[lab-measured] LiCl (Fm-3m, rock salt): Schottky defect formation energy = 2.1 eV
[lab-measured] NaF (Fm-3m, rock salt): Schottky defect formation energy = 2.4 eV
[lab-measured] NaI: Schottky defect formation energy = 2.3 eV
[lab-measured] NaCl (823 to 953 K): Schottky defect formation energy = 2.4 eV